Reported measurements

| composition | thermal conductivity [W/(m K)], experimental |
|---|---|
| SiO2 (amorphous, vitreous, typical value, 298 K) | 1.6 |
| Li (300 K) | 85 |
| Ge0.95Mn0.05Te (2e+21 carriers per cm³, lattice part, broad maximum between 70 and 100 K, 70 to 100 K) | 2 |
| Ti (311 K) | 19 |
| Ti2SC (211 MAX phase, 298 K) | 60 |
| ZrO2 (1273 K) | 2.2 |
| Fe (α, 573 K) | 56.5 |
| CdTe (300 K) | 7.5 |
| Sc (hcp, 293 K) | 17 |
| SiO2 (amorphous, vitreous silica, 200 K) | 1.126 |
| S (polycrystal, 150 K) | 0.43 |
| AgBr (Fm-3m, 500 K) | 0.57 |
| Ni0.78Cr0.22 (973 K) | 23 |
| GaAs (film, polycrystalline MBE film 1 um thick on diamond, through-thickness, 298 K) | 14.5 |
| U3Si2 (P4/mbm, D5a type) | 14.6 |
| FeSi2 (β, nondoped, 852 K) | 5.3 |
| Ge (73 K) | 310 |
| Mg2SiO4 (forsterite, Cr-doped laser crystal, 298 K) | 5 |
| Pb (373 K) | 34.6 |
| Sb2Te3 (tetradymite, 298 K) | 2.4 |
| Re (hexagonal, 293 K) | 48 |
| LiNbO3 | 4.18 |
| Pb (room temperature or 0-100 C mean) | 34.7 |
| Sn (473 K) | 58.1 |